Experimental results

Ba4Sm9.333Ti18O54 (ceramic, microwave frequency) | experimental | static permittivity 79.6